Measured properties

## AgGaGe9Se20 (orthorhombic, calculated from X-ray cell)
Experimental results
density: 4.609 g/cm³

## H2O (P63/mmc, ice Ih, 250 K)
Experimental results
density: 0.92 g/cm³

## Cs4Pb4(NH3)5 (Pbcm)
Experimental results
density: 4.606 g/cm³

## AlP
Experimental results
density: 2.42 g/cm³

## CaSiO3 (P21/c, β' (para-wollastonite))
Experimental results
density: 2.92 g/cm³

## Er (hexagonal, 123 K)
Experimental results
density: 9.1012 g/cm³

## Sc2O3 (Ia-3, D5_3)
Experimental results
density: 3.89 g/cm³

## Cu (300 K)
Experimental results
density: 8.9312 g/cm³

## P4S7 (specific gravity at 17 C, 290 K)
Experimental results
density: 2.19 g/cm³

## SnCl2 (solidified from melt, specific gravity 25/4 C, 298 K)
Experimental results
density: 3.952 g/cm³

## Pb (fcc, 293 K)
Experimental results
density: 11.342 g/cm³

## Co8.52Fe8.04Th2.22 (R-3m, powder, modified Th2Zn17 type, X-ray density)
Experimental results
density: 9.33 g/cm³